Al2O3 (polycrystal, tritium, for H, 1473 to 1723 K) by measurement -> activation energy of diffusion 201 kJ/mol